- C (P63/mmc, graphite, natural, pure Sri Lanka, approximate): density (measured) 2.2 g/cm³
- KBeBP2O8(H2O)0.33 (cubic, calculated from X-ray cell): density (measured) 2.6 g/cm³